Ti (low-energy term of two listed, for Fe, 1173 to 1873 K) was studied experimentally, and its activation energy of diffusion equals 132.3 kJ/mol.

Fe0.945Si0.055 (for Fe, 1013 to 1373 K) was studied experimentally, and its activation energy of diffusion equals 250 kJ/mol.

As measured, Fe3O4 (for Fe) is found to have an activation energy of diffusion of 313 kJ/mol.

As measured, NaAl11O17 (for Na) is found to have an activation energy of diffusion of 16.5 kJ/mol.

As measured, Fe (γ, chemical interdiffusion, 0-0.83 at% Mo, for Mo, 1423 to 1538 K) is found to have an activation energy of diffusion of 247 kJ/mol.

Cr (for N, 338 to 463 K) was studied experimentally, and its activation energy of diffusion equals 115 kJ/mol.

As measured, Ti (beta, first of two exponential terms, for Fe, 1193 to 1923 K) is found to have an activation energy of diffusion of 132 kJ/mol.

Fe (Fm-3m, γ, for Cr) was studied experimentally, and its activation energy of diffusion equals 280 kJ/mol.

As measured, Nb (bcc, for H) is found to have an activation energy of diffusion of 10.2 kJ/mol.

As measured, Nb (for Zr, 1923 to 2523 K) is found to have an activation energy of diffusion of 379.4 kJ/mol.

Cu0.99Si0.01 (chemical interdiffusion, for Si, 973 to 1078 K) was studied experimentally, and its activation energy of diffusion equals 175 kJ/mol.

As measured, MgO (for Y, 1673 to 2033 K) is found to have an activation energy of diffusion of 298.9 kJ/mol.